Laboratory data

- Al2SiO5 (sillimanite, specific gravity): density (measured) 3.23 g/cm³
- PuOs2 (P63/mmc, MgZn2 type): density (measured) 19.2 g/cm³
- Mg0.82Fe1.18SiO4 (Pnma, olivine, natural mineral, specific gravity): density (measured) 3.88 g/cm³
- Al2O3 (corundum (sapphire)): density (measured) 3.99 g/cm³
- Zn2SiO4 (willemite, 298 K): density (measured) 4.251 g/cm³
- Al2SiO5 (kyanite, natural, 0.30% Fe2O3): density (measured) 3.65 g/cm³
- Cu2(OH)3Cl (Pnma, atacamite, calculated from X-ray cell): density (measured) 3.756 g/cm³
- SnCl2(H2O)2 (P21/c, monoclinic): density (measured) 2.7 g/cm³
- ThO2 (Fm-3m, fluorite, X-ray density, 299 K): density (measured) 10.009 g/cm³
- Au (cubic, specific gravity of mineral): density (measured) 19.3 g/cm³
- NiAs (P63/mmc, niccolite, 273 K): density (measured) 7.57 g/cm³
- MnHo2S4 (MnY2S4 type): density (measured) 5.71 g/cm³
- OsO2 (tetragonal): density (measured) 11.4 g/cm³
- Na2Ca2Al6Si9O30(H2O)8 (mesolite, from specific gravity): density (measured) 2.26 g/cm³
- Se (hexagonal, solid at the melting point, 493 K): density (measured) 4.69 g/cm³
- H2O (ice II, 110 K): density (measured) 1.18 g/cm³